Measured properties

## SiO2 (amorphous, isotropic solid)
Lab-measured results
elastic constant C11: 78.5 GPa

## H2O (ice, adiabatic, artificial ice, 257 K)
Lab-measured results
elastic constant C11: 13.961 GPa